- Mg3ClB7O13 (β-boracite, cubic, form stable above 265 C): unit cell (experimental) a = 12.1 Å
- Mg2SiO4 (β, 300 K): unit cell (experimental) a = 8.248 Å, b = 11.45 Å, c = 5.71 Å
- W5Ge3 (I4/mcm, powder, Cr5B3 type, quenched from 77 kbar synthesis): unit cell (experimental) a = 6.25 Å, c = 11.72 Å
- CrAs (MnP type (B31), Pbnm setting): unit cell (experimental) a = 6.222 Å, c = 3.486 Å
- Ca3Sn2Ge2CoO12 (garnet): unit cell (experimental) a = 12.52 Å
- Pb12.65Sb11.35S28.35Cl2.65: unit cell (experimental) a = 19.51 Å, b = 4.05 Å, c = 35.13 Å
- Bi0.8Er0.2FeO3 (film, orthorhombic perovskite): unit cell (experimental) a = 5.414 Å, b = 7.774 Å, c = 5.6 Å
- LiFeTiO4 (Fd-3m, spinel): unit cell (experimental) a = 8.345 Å
- Mg2GeS4 (orthorhombic): unit cell (experimental) c = 6.07 Å
- Ca0.9Sm0.1TiO3 (ceramic, orthorhombic perovskite, 298 K): unit cell (experimental) a = 5.439 Å, b = 7.641 Å, c = 5.38 Å
- Li0.50SnNbS3 (orthorhombic): unit cell (experimental) c = 12.08 Å
- Na16Mn25Al8(PO4)30 (manitobaite, monoclinic): unit cell (experimental) a = 13.452 Å, b = 12.527 Å, c = 26.677 Å
- Cr0.5Pt0.5O2 (powder, orthorhombic CaCl2 type): unit cell (experimental) a = 4.438 Å, b = 4.564 Å
- CeRu3B2 (P6/mmm, hexagonal CeCo3B2 type): unit cell (experimental) a = 5.527 Å
- Zn2CdIn2Sn3As8 (sphalerite-type): unit cell (experimental) a = 5.949 Å
- PuGe3 (Pm-3m, Cu3Au type): unit cell (experimental) a = 4.223 Å
- EuF2 (Fm-3m, fluorite type): unit cell (experimental) a = 5.796 Å
- Re (hexagonal): unit cell (experimental) a = 2.761 Å, c = 4.458 Å
- TiO2 (I41/amd, anatase, 985 K): unit cell (experimental) a = 3.801 Å, c = 9.598 Å
- Er2Fe14BH2.5 (powder, tetragonal): unit cell (experimental) a = 8.82 Å, c = 12.02 Å
- Fe0.5Mg0.5Ti2O5 (armalcolite, synthetic): unit cell (experimental) a = 9.752 Å, b = 10.048 Å, c = 3.736 Å
- LaCu5 (P6/mmm, Zn5Ca type): unit cell (experimental) a = 5.17 Å, c = 4.12 Å
- GaRb(SO4)2(H2O)12 (Pa-3, alum H4_13): unit cell (experimental) a = 12.22 Å
- Ti3Al (P63/mmc, DO19): unit cell (experimental) a = 5.77 Å, c = 4.64 Å